The bandgap is 2.62 eV for Li2MgSnSe4, 3.1 eV for Li2SrSnS4, 7.6 eV for LiBr, 1.82 eV for LiAlB14, 7.78 eV for LiB3O5 and 2.86 eV for LiInSe2.